Experimental results

Ge2Sb2.5Te5 (amorphous, film, at 830 nm) by measurement -> extinction coefficient 1.4
GaAs (at 600 nm) by measurement -> extinction coefficient 0.25